Laboratory data

According to lab measurements, CaPb3Al2Si10O27(H2O)3 (P-31c, wickenburgite, measured specific gravity) has a density of 3.85 g/cm³.
In the laboratory, Po (Pm-3m, α (simple cubic), 298 K) shows a density of 9.142 g/cm³.
In the laboratory, CaCl2 (given as specific gravity) shows a density of 2.15 g/cm³.
According to lab measurements, Ba(Eu0.5Nb0.5)O3 (perovskite-type) has a density of 6.639 g/cm³.